Measured properties

## Cu (973 K)
Measured results
thermal conductivity: 3.56 W/(cm K)